compound & method & heat of fusion [kJ/mol] \\
\hline
KPO3 & experiment & 18.4 \\
Mg (hcp) & experiment & 8.96 \\
K (Im-3m, bcc) & experiment & 2.343 \\
MoCl5 & experiment & 18.8 \\
Rb2CO3 & experiment & 29 \\
Ge & experiment & 34.73 \\
H2S & experiment & 2.39 \\
Eu & experiment & 9.21 \\